Reported measurements

Experiment gives Si3N4 (ceramic, α, hexagonal) a linear thermal expansion coefficient of 3 10⁻⁶/K.
Experiments find that BeO (along a, 301 to 747 K) has a linear thermal expansion coefficient of 7.8 10⁻⁶/K.
Experiments find that Al (98.8-99.6% Al, smoothed data, 195 to 273 K) has a linear thermal expansion coefficient of 22.2 10⁻⁶/K.
Experiments find that SiO2 (quartz, at 273 or 293 K, in the basal plane) has a linear thermal expansion coefficient of 14 10⁻⁶/K.
Experiment gives Si (4 K) a linear thermal expansion coefficient of 6e-05 10⁻⁶/K.
Experiments find that CdTe (polycrystal, 288 to 303 K) has a linear thermal expansion coefficient of 5.3 10⁻⁶/K.
Experiments find that ZrO2 (ceramic, monoclinic, mean up to the stated temperature) has a linear thermal expansion coefficient of 6.5 10⁻⁶/K.
Experiment gives U (α, along b, 298 to 598 K) a linear thermal expansion coefficient of -2.4 10⁻⁶/K.
Experiments find that Mo (Im-3m, bcc, 100 K) has a linear thermal expansion coefficient of 2.8 10⁻⁶/K.
Experiment gives LiAl5O8 (298 to 1273 K) a linear thermal expansion coefficient of 8.2 10⁻⁶/K.
Experiment gives La0.98Sr0.02NbO4 (I41/a, tetragonal scheelite-type, average above the monoclinic-tetragonal transition; slightly oxygen-deficient (O4-delta)) a linear thermal expansion coefficient of 9.1 10⁻⁶/K.
Experiment gives Ni (313 K) a linear thermal expansion coefficient of 12.79 10⁻⁶/K.
Experiments find that CdS (P63mc, wurtzite, along c, 300 K) has a linear thermal expansion coefficient of 2.1 10⁻⁶/K.
Experiments find that BeAl2O4 (chrysoberyl, along acute bisector of optic axes, 313 K) has a linear thermal expansion coefficient of 5.16 10⁻⁶/K.
Experiment gives Si (300 K) a linear thermal expansion coefficient of 2.63 10⁻⁶/K.
Experiment gives Ag (mean over 0 to 100 °C, 273.15 to 373.15 K) a linear thermal expansion coefficient of 19 10⁻⁶/K.
Experiments find that LiMgPO4 (ceramic, sintered at 950 °C) has a linear thermal expansion coefficient of 10.5 10⁻⁶/K.
Experiment gives Si3N4 (ceramic, with 6% CeO2 additive, 298 to 699 K) a linear thermal expansion coefficient of 2.5 10⁻⁶/K.
Experiments find that Zr3Al has a linear thermal expansion coefficient of 8.46 10⁻⁶/K.
Experiment gives La0.6Sr0.4Co0.2Fe0.8O3 (oxygen-nonstoichiometric (3-delta), 373 to 873 K) a linear thermal expansion coefficient of 15.3 10⁻⁶/K.
Experiment gives NiAl2O4 (spinel, mean value) a linear thermal expansion coefficient of 8.1 10⁻⁶/K.
Experiments find that MgO (919.4 K) has a linear thermal expansion coefficient of 15.14 10⁻⁶/K.
Experiments find that Al2O3 (ceramic, 99.5% Al2O3 substrate, 298 to 1273 K) has a linear thermal expansion coefficient of 8.3 10⁻⁶/K.
Experiment gives Ga (averaged over directions, 200 K) a linear thermal expansion coefficient of 18.8 10⁻⁶/K.